Values from experiment

WC was studied experimentally, and its Seebeck coefficient equals -23.3 μV/K.
As measured, Pb (80 K) is found to have a Seebeck coefficient of -0.544 μV/K.
As measured, Mg2Si0.5Sn0.5 (1.9e+20 carriers per cm³, n-type, Sb-doped (y = 0.01), 298 K) is found to have a Seebeck coefficient of -121 μV/K.
Sm0.1Co4Sb12 (1.3e+20 carriers per cm³, skutterudite, nominal composition, measured void occupancy 2.6%) was studied experimentally, and its Seebeck coefficient equals -152 μV/K.
Pd (1500 K) was studied experimentally, and its Seebeck coefficient equals -46.4 μV/K.
BaCuTeF (P4/nmm, film, 1e+20 carriers per cm³, epitaxial film, p-type, 298 K) was studied experimentally, and its Seebeck coefficient equals 90 μV/K.
As measured, Nb (300 K) is found to have a Seebeck coefficient of -0.44 μV/K.
As measured, Sc (100 K) is found to have a Seebeck coefficient of -14.3 μV/K.
As measured, Tl (373 K) is found to have a Seebeck coefficient of -0.41 μV/K.
As measured, Ag (older Pb reference scale, 300 K) is found to have a Seebeck coefficient of 1.51 μV/K.
As measured, NiS (P63/mmc, B8 (NiAs type), n-type, metallic phase, quenched from above 620 K, in the basal plane) is found to have a Seebeck coefficient of -3 μV/K.
ZnSb (3.2e+17 carriers per cm³, p-type) was studied experimentally, and its Seebeck coefficient equals 490 μV/K.
As measured, TiC (Fm-3m, rock salt, along [100], 298 K) is found to have a Seebeck coefficient of -8 μV/K.
As measured, Cu (older Pb reference scale, 100 K) is found to have a Seebeck coefficient of 1.19 μV/K.
As measured, Co3S4 is found to have a Seebeck coefficient of 4.8 μV/K.
Eu (100 K) was studied experimentally, and its Seebeck coefficient equals 5.3 μV/K.
VC was studied experimentally, and its Seebeck coefficient equals 3.7 μV/K.